- SiO2 (amorphous, film, photo-CVD film grown at 160 C): refractive index (experimental) 1.5
- SiO2 (at 1256 nm, quartz, along c, 291 K): refractive index (experimental) 1.5
- K2H2P2O6(H2O)3 (at 589 nm, least principal value, 298 K): refractive index (experimental) 1.5
- Ca0.21Fe1.77Mg0.99Mn0.03Al2Si3O12 (Ia-3d, at 589 nm, garnet, natural garnet, composition from end-member percentages): refractive index (experimental) 1.8
- Na2B(OH)4Cl (P4/nmm, at 589 nm, teepleite, along c): refractive index (experimental) 1.5
- Nb2O5 (film, at 633 nm): refractive index (experimental) 2.3
- SiO2 (at 589 nm, tridymite, natural low tridymite, minor Na, K, Al likely, middle principal value): refractive index (experimental) 1.5
- Ba5(PO4)3F (at 589 nm, hexagonal, along c): refractive index (experimental) 1.7
- CaY2(CO3)4(H2O)6 (at 589 nm, kimuraite-(Y), natural mineral, Y 75% of rare earths, least principal value): refractive index (experimental) 1.5
- CuInS2 (at 10000 nm, in the basal plane): refractive index (experimental) 2.5
- Rb2Ni(SO4)2(H2O)6 (at 589 nm, least principal value, 298 K): refractive index (experimental) 1.5
- Mg6H4(BO3)4(SO4)2(H2O)7 (at 589 nm, sulfoborite, greatest principal value): refractive index (experimental) 1.5
- (NH4)2Cr2O7 (at 589 nm, least principal value): refractive index (experimental) 1.7
- AlF3 (at 589 nm, along c): refractive index (experimental) 1.4
- NaCl (Fm-3m, at 1179 nm, rock salt): refractive index (experimental) 1.5
- SmF3 (at 589 nm, middle principal value): refractive index (experimental) 1.6
- Al6(BO3)5F3 (P63/m, at 589 nm, jeremejevite, uniaxial outer zone, along c): refractive index (experimental) 1.6
- K2FeCl5(H2O) (at 589 nm, greatest principal value): refractive index (experimental) 1.8
- Ca2ZnBe(PO4)2(PO3OH)(H2O)4 (P-1, at 589 nm, ehrleite, middle principal value): refractive index (experimental) 1.6
- CaSO4(H2O)2 (at 589 nm, gypsum, least principal value, 378 K): refractive index (experimental) 1.5
- RbCl (at 10000 nm): refractive index (experimental) 1.5
- LiNbO3 (at 4000 nm, grown from stoichiometric melt, Li/Nb about 1.0, in the basal plane, 293 K): refractive index (experimental) 2.1
- SiO2 (at 687 nm, quartz, along c): refractive index (experimental) 1.6
- SiO2 (at 589 nm, quartz, amethyst, along c): refractive index (experimental) 1.6
- Y3Al5O12 (Ia-3d, at 1380 nm, garnet): refractive index (experimental) 1.8
- Zn2SiO4 (at 589 nm, biaxial form, greatest principal value): refractive index (experimental) 1.7
- LiNbO3 (at 1150 nm, trigonal 3m, in the basal plane): refractive index (experimental) 2.2
- Fe2(SO4)3(H2O)7 (P21/c, at 589 nm, kornelite, least principal value): refractive index (experimental) 1.6
- AlBr3(H2O)6 (at 589 nm, along c): refractive index (experimental) 1.6
- CsI (at 2500 nm): refractive index (experimental) 1.7
- Al2(OH)2Si4O10 (P-1, at 589 nm, pyrophyllite 1Tc, least principal value): refractive index (experimental) 1.6
- Os (polycrystal, at 2480 nm): refractive index (experimental) 2.4